Experiment gives VS (P63/mmc, NiAs type, for V-S) a bond length of 2.42 Å.

Experiment gives BeF2 (amorphous, for Be-F) a bond length of 1.54 Å.

Experiment gives Cs2O (for Cs-O) a bond length of 2.86 Å.

Experiments find that UO2(OH)2 (α, shortest bond, in uranyl group, for U-O) has a bond length of 1.71 Å.

Experiment gives Rb6Mo24Se26 (R-3, within Mo(3) triangle, for Mo-Mo) a bond length of 2.655 Å.

Experiment gives VOSO4(H2O)6 (P-1, short vanadyl bond, for V-O, 120 K) a bond length of 1.6 Å.

Experiments find that Bi2Mo3O12 (α, shortest Mo-O at Mo1 site, for Mo-O) has a bond length of 1.69 Å.

Experiments find that LiFePO4 (triphylite, average Fe-O bond length, for Fe-O) has a bond length of 2.157 Å.

Experiment gives MgSb2O4 (P42/mbc, shorter of two distances, for Sb-O) a bond length of 1.91 Å.

Experiment gives LiI (Fm-3m, NaCl structure, for Li-I, 298 K) a bond length of 3.006 Å.

Experiments find that Mo6Te8 (R-3, Chevrel phase, average of two intracluster distances, for Mo-Mo) has a bond length of 2.725 Å.

Experiments find that NbSe3 (Se-Se pair in type I chain, for Se-Se) has a bond length of 2.91 Å.